Measured properties

- NbB2 (P6/mmm, ε, AlB2 type): Vickers hardness (experimental) 30.7 GPa
- AlN (P63mc, ceramic, wurtzite, hot-pressed, 2% porosity): Vickers hardness (experimental) 12 GPa
- HfC (Fm-3m, NaCl type): Vickers hardness (experimental) 29.13 GPa
- Ti2AlN (polycrystal, 211 MAX phase, 10 N load, 100 um grains): Vickers hardness (experimental) 4 GPa
- WC ((10-10) face, hexagonal): Vickers hardness (experimental) 13 GPa
- HfC (Fm-3m, B1 (NaCl), MC_x): Vickers hardness (experimental) 26.1 GPa
- GaP ((111) face, unimplanted, Te-doped n-type, 20 g load, 298 K): Vickers hardness (experimental) 7.6 GPa
- Zr2SnC (polycrystal, 211 MAX phase, load 10 N): Vickers hardness (experimental) 3.9 GPa